| formula | ferroelectric Curie temperature [°C], measured |
|---|---|
| Bi3Ti1.5W0.5O9 (direct transition from A2_1am to I4/mmm) | 735 |
| Na0.5K0.5NbO3 (ceramic, perovskite, orthorhombic, hot pressed) | 420 |